{"formula": "CaO", "source": "lab-measured", "work function [eV]": 1.6}
{"formula": "Gd2O3", "source": "lab-measured", "work function [eV]": 2.2}
{"formula": "SiC (P63mc, 6H)", "source": "lab-measured", "work function [eV]": 4.8}
{"formula": "W ((110) face)", "source": "lab-measured", "work function [eV]": 5.27}
{"formula": "Ag (polycrystal, 873 K)", "source": "lab-measured", "work function [eV]": 4.56}
{"formula": "Mo (Im-3m, (110) face, bcc)", "source": "lab-measured", "work function [eV]": 4.9}
{"formula": "Al2O3 (effective work function at T, 1400 K)", "source": "lab-measured", "work function [eV]": 4.4}
{"formula": "In (300 K)", "source": "lab-measured", "work function [eV]": 3.825}
{"formula": "Th (film, film on W, 300 K)", "source": "lab-measured", "work function [eV]": 3.44}
{"formula": "Nb (polycrystal, 2100 K)", "source": "lab-measured", "work function [eV]": 4.19}
{"formula": "Pt", "source": "lab-measured", "work function [eV]": 5.8}
{"formula": "Ag (Fm-3m, fcc)", "source": "lab-measured", "work function [eV]": 4.26}
{"formula": "Si ((111) face, (2x1) reconstructed surface, shifts ±0.1 eV with doping)", "source": "lab-measured", "work function [eV]": 4.9}
{"formula": "K (Im-3m, bcc)", "source": "lab-measured", "work function [eV]": 2.15}
{"formula": "Si", "source": "lab-measured", "work function [eV]": 4.8}
{"formula": "Ga (A11)", "source": "lab-measured", "work function [eV]": 4.1}
{"formula": "W (approximate, surface state affects value)", "source": "lab-measured", "work function [eV]": 4.53}
{"formula": "Hf (Richardson plot, bulk metal)", "source": "lab-measured", "work function [eV]": 3.53}
{"formula": "W (filament)", "source": "lab-measured", "work function [eV]": 4.54}
{"formula": "Si ((111) face, 7x7 reconstructed surface)", "source": "lab-measured", "work function [eV]": 4.55}
{"formula": "Ag", "source": "lab-measured", "work function [eV]": 4.46}
{"formula": "TiO2", "source": "lab-measured", "work function [eV]": 4.1}
{"formula": "ZnSe", "source": "lab-measured", "work function [eV]": 4.84}
{"formula": "Ta (Im-3m, polycrystal, bcc, mean of published values)", "source": "lab-measured", "work function [eV]": 4.29}
{"formula": "Ni (Fm-3m, (100) face, fcc)", "source": "lab-measured", "work function [eV]": 4.75}
{"formula": "Hf (cubic, high-temperature phase, wire heated in vacuum)", "source": "lab-measured", "work function [eV]": 3.53}
{"formula": "Cu (film, after sintering at 200 C)", "source": "lab-measured", "work function [eV]": 4.67}
{"formula": "Te", "source": "lab-measured", "work function [eV]": 4.7}
{"formula": "GaAs (film, (001) face, 4x6 reconstruction)", "source": "lab-measured", "work function [eV]": 4.95}
{"formula": "Al ((111) face)", "source": "lab-measured", "work function [eV]": 4.32}
{"formula": "V (Im-3m, bcc, thermal work function)", "source": "lab-measured", "work function [eV]": 4.09}
{"formula": "Ge", "source": "lab-measured", "work function [eV]": 5}